By experiment, one obtains for Co(OH)2 (pink, 298 K) a standard entropy of 19 cal/(mol K). By experiment, one obtains for Sb2Te3 (298 K) a standard entropy of 58 cal/(mol K). By experiment, one obtains for BaMoO4 (298 K) a standard entropy of 33 cal/(mol K). Measurements on CrCl2 (orthorhombic, 298 K) yield a standard entropy of 28 cal/(mol K).